Measured properties

As measured, ZnCrO4 is found to have a melting point of 316 °C.
As measured, SmF3 (Pnma, YF3 type) is found to have a melting point of 1306 °C.
CuBr was studied experimentally, and its melting point equals 490 °C.
Cs2NbCl6 was studied experimentally, and its melting point equals 822 °C.
As measured, K2BaCl4 is found to have a melting point of 658 °C.
As measured, OsF5 (monoclinic) is found to have a melting point of 70 °C.
As measured, Ta3B2 is found to have a melting point of 2038 °C.
As measured, MnCl2 is found to have a melting point of 650 °C.
HfSiO4 (hafnon, incongruent, to monoclinic HfO2 + liquid) was studied experimentally, and its melting point equals 1750 °C.
RbAg4I5 was studied experimentally, and its melting point equals 228 °C.
Y (P63/mmc, hcp) was studied experimentally, and its melting point equals 1522 °C.
HgI2 (β, under argon) was studied experimentally, and its melting point equals 259 °C.
As measured, YBa2Cu3O7 (incongruent (peritectic)) is found to have a melting point of 1005 °C.
Sr (Im-3m, bcc) was studied experimentally, and its melting point equals 769 °C.
SbH3 was studied experimentally, and its melting point equals -91.5 °C.
Sb2S3 (stibnite) was studied experimentally, and its melting point equals 546 °C.
P(CN)3 was studied experimentally, and its melting point equals 199 °C.
CoAl (approximate) was studied experimentally, and its melting point equals 1630 °C.
UO2 (Fm-3m, CaF2 type) was studied experimentally, and its melting point equals 2847 °C.
As measured, Ru2Si3 is found to have a melting point of 1710 °C.
LiTaO3 (R3c, stoichiometric) was studied experimentally, and its melting point equals 1650 °C.
As measured, Pd0.9527Ru0.0473 (approximate) is found to have a melting point of 1580 °C.
As measured, Zn(ReO4)2 is found to have a melting point of 701 °C.
As4S4 (high-temperature monoclinic) was studied experimentally, and its melting point equals 318 °C.